composition & method & shear modulus [GPa] \\
\hline
Ta & experiment & 70.7 \\
Mo (polycrystal, 298 K) & experiment & 119.64 \\
PbI2 (P-3m1, CdI2 type, Hill average of single-crystal elastic constants, 298 K) & experiment & 6.59 \\
Pb (polycrystal) & experiment & 5.56 \\
Al2O3 (R-3c, ceramic, alpha, hot-pressed, zero porosity, 298 K) & experiment & 160.4 \\
MgF2 (polycrystal) & experiment & 54.5 \\
Pd & experiment & 40.4 \\
Tb & experiment & 22.7 \\
Zn (polycrystal, wrought, commercial purity) & experiment & 42 \\
Mg3Al2Si3O12 (pyrope, Voigt-Reuss-Hill average, 298 K) & experiment & 89.6 \\
SrSO4 (celestite) & experiment & 21.4 \\
SiO2 (amorphous, fused quartz) & experiment & 28 \\
Mo (polycrystal, recrystallized) & experiment & 124 \\
CaCO3 & experiment & 31.8 \\
K (bcc, torsion modulus about this axis, computed from single-crystal elastic constants, along [100]) & experiment & 1.9 \\
MgSiO3 (orthopyroxene) & experiment & 77 \\
Ni (wire, 78 K) & experiment & 86.5 \\
KI (Fm-3m) & experiment & 5.5 \\
Al2O3 (ceramic, 99.5% alumina, sintered, not fully dense) & experiment & 152 \\
Mg1.82Fe0.18SiO4 (wadsleyite (β)) & experiment & 105.66 \\
Pt & experiment & 64.72 \\
MgAl2O4 (Fd-3m, spinel, Hill average from single-crystal elastic constants, 298 K) & experiment & 108.42 \\
Pt0.798Ir0.202 (1073 K) & experiment & 70.1 \\
Nb (low-temperature limit) & experiment & 39.79 \\